| compound | transition pressure [GPa], measured |
|---|---|
| NH4I (393 K) | 0.1507 |
| GaN (ZnS type, to NaCl or NiAs type (coordination 4 to 6)) | 48 |
| O2 (solid, metallization) | 95 |
| Mg3Al2Si3O12 (garnet, to perovskite, 1100 K) | 30 |
| Y (P63/mmc, α, hcp (Mg type), to Y-III, Sm type hR9, 298 K) | 12 |
| Fe0.763V0.237 (powder, α (bcc), to ε (hcp), onset on loading, corrected for pressure gradient) | 43 |
| InP (F-43m, zincblende, to NaCl structure, on loading) | 10 |
| Bi (to Bi-V, 300 K) | 7.7 |